Experiments find that BaTiSi3O9 (benitoite, mean of principal indices) has a refractive index of 1.8.

Experiment gives MgHPO4(H2O)7 (C2/c, at 589 nm, phosphorrösslerite, least principal value) a refractive index of 1.5.